Measured properties

According to lab measurements, Pb has a vacancy formation energy of 12 kcal/mol.